Measured properties

According to lab measurements, Al (at 413.3 nm) has an extinction coefficient of 5.024.

According to lab measurements, Ag (film, at 1938 nm) has an extinction coefficient of 14.08.

In the laboratory, Au (at 1240 nm) shows an extinction coefficient of 8.03.

In the laboratory, Au (film, at 450 nm) shows an extinction coefficient of 1.88.

In the laboratory, Al (film, at 800 nm, unannealed film, 89% dense, 295 K) shows an extinction coefficient of 6.

According to lab measurements, Ge2Sb2Te5 (film, at 405 nm, crystalline phase, 298 K) has an extinction coefficient of 4.1.

According to lab measurements, Al (at 10000 nm) has an extinction coefficient of 96.

In the laboratory, Ni (film, at 1500 nm, indicative, varies with preparation) shows an extinction coefficient of 6.648.

According to lab measurements, Sn (film, at 730 nm, white tin, 78 K) has an extinction coefficient of 6.19.

In the laboratory, InP (at 95.4 nm) shows an extinction coefficient of 0.82.

In the laboratory, KCl (at 60.48 nm) shows an extinction coefficient of 0.355.

In the laboratory, Si (at 590 nm, 300 K) shows an extinction coefficient of 0.022.

In the laboratory, SiO (at 30.4 nm) shows an extinction coefficient of 0.1.

In the laboratory, Al (at 619.9 nm) shows an extinction coefficient of 7.479.

According to lab measurements, Cs3Sb (at 650 nm) has an extinction coefficient of 1.26.

In the laboratory, Pd2Si (at 12398 nm, hexagonal, in the basal plane) shows an extinction coefficient of 24.987.